As measured, CoSe2 (Pnnm, hastite, calculated from X-ray cell) is found to have a density of 7.22 g/cm³.
KAlSi2O6 (leucite, tetragonal) was studied experimentally, and its density equals 2.47 g/cm³.
K1.40Sn2.20Bi7.40Se14 (calculated from X-ray cell) was studied experimentally, and its density equals 6.732 g/cm³.
As measured, Cu5FeS4 (bornite (orthorhombic)) is found to have a density of 5.09 g/cm³.
Na2CrO4 (298 K) was studied experimentally, and its density equals 2.723 g/cm³.
Cr2(SO4)3(H2O)15 (amorphous, 290 K) was studied experimentally, and its density equals 1.867 g/cm³.
As measured, Sb is found to have a density of 6.62 g/cm³.
As measured, Zr(HPO4)2(H2O) (α) is found to have a density of 2.72 g/cm³.
Ca2Cu2Si3O10(H2O)2 (kinoite) was studied experimentally, and its density equals 3.16 g/cm³.
In2Te3 (solid at the melting point, 940 K) was studied experimentally, and its density equals 5.77 g/cm³.
As measured, Ti3O5 (γ, monoclinic) is found to have a density of 4.35 g/cm³.
As measured, Cs2LiYCl6 (Pr-doped) is found to have a density of 3.3 g/cm³.
As measured, S (monoclinic, printed as specific gravity) is found to have a density of 1.96 g/cm³.
As measured, Te (643 K) is found to have a density of 6.137 g/cm³.
Rb (printed as specific gravity) was studied experimentally, and its density equals 1.52 g/cm³.
Os3Be17 was studied experimentally, and its density equals 6.586 g/cm³.
CaAl2Si2O7(OH)2(H2O) (lawsonite, specific gravity of natural mineral) was studied experimentally, and its density equals 3.1 g/cm³.
CdHo2S4 (Fd-3m, spinel, X-ray density) was studied experimentally, and its density equals 5.35 g/cm³.
As measured, LiNbO3 is found to have a density of 4.63 g/cm³.
NbTe2 (R-3m, rhombohedral, distorted octahedral) was studied experimentally, and its density equals 7.62 g/cm³.
As measured, BiVO4 (clinobisvanite) is found to have a density of 6.95 g/cm³.
Ru (P63/mmc, α, hcp (A3)) was studied experimentally, and its density equals 12.436 g/cm³.
As measured, Sr0.85Yb4.15Al2Sb6 (orthorhombic, calculated from X-ray cell) is found to have a density of 6.926 g/cm³.
KCl0.205Br0.795 (298 K) was studied experimentally, and its density equals 2.613 g/cm³.
NiO (298 K) was studied experimentally, and its density equals 6.79 g/cm³.
Sr2SnSe5 (orthorhombic, calculated from X-ray cell) was studied experimentally, and its density equals 5.297 g/cm³.
SrAg2Si2 (I4/mmm, ThCr2Si2 type, X-ray density) was studied experimentally, and its density equals 5.94 g/cm³.
As measured, SiO2 (amorphous, film, epitaxial deposition process) is found to have a density of 2.3 g/cm³.
As measured, NaPO3 (amorphous, melt-derived metaphosphate glass) is found to have a density of 2.37 g/cm³.
(Tl0.7Cd0.3)BaLaCuO5 (P4/mmm) was studied experimentally, and its density equals 7.32 g/cm³.
Al2O3 (ceramic, submicron grains) was studied experimentally, and its density equals 3.986 g/cm³.
As measured, BaGe2 (I41/amd, alpha-ThSi2 type, high-pressure phase) is found to have a density of 5.6 g/cm³.